Measured properties

- O2 (α): Néel temperature (experimental) 24 K
- RbMnCl3: Néel temperature (experimental) 86 K
- NdFeO3: Néel temperature (experimental) 698 K
- CoSSe (approximate): Néel temperature (experimental) 73 K
- Cr0.997Os0.003: Néel temperature (experimental) 423 K
- YBa2Cu2.8Co0.2O6.45 (powder, second, lower transition: Cu1 chain-site ordering): Néel temperature (experimental) 211 K
- DyCrO3 (distorted perovskite, slightly canted, impurity phase in DyCrO4 sample): Néel temperature (experimental) 150 K
- CuCrS2: Néel temperature (experimental) 39 K
- GdB6 (Pm-3m, CaB6 type): Néel temperature (experimental) 18 K
- NdRh4B4 (upper of two magnetic transitions (other at 0.9 K)): Néel temperature (experimental) 1.3 K
- CeB6 (lower of two transitions, onset of antiferromagnetic phase III): Néel temperature (experimental) 2.3 K
- FeClMoO4 (powder, tetragonal layered, approximate): Néel temperature (experimental) 70 K